Reported measurements

[lab-measured] Mn2SiSe4 (orthorhombic): unit cell = c = 6.2 Å
[lab-measured] Cu(NH3)2(SCN)2: unit cell = a = 14.02 Å, b = 8.88 Å, c = 6.1 Å
[lab-measured] Al63.6Cu24.5Fe11.9 (P1 pentagonal quasicrystal, period along fivefold axis): unit cell = c = 52.31 Å
[lab-measured] Cs0.4Mn0.4Ga1.6F6 (hexagonal tungsten bronze): unit cell = a = 7.384 Å, c = 7.549 Å
[lab-measured] Ca5Si2O7(CO3)2 (tilleyite): unit cell = a = 15.025 Å, b = 10.269 Å, c = 7.628 Å
[lab-measured] Ge (Fd-3m, diamond): unit cell = a = 5.63 Å
[lab-measured] DyCr4Al8 (I4/mmm, CeMn4Al8 type): unit cell = a = 8.87 Å
[lab-measured] PdHg (P4/mmm, L1_0): unit cell = a = 4.272 Å, c = 3.707 Å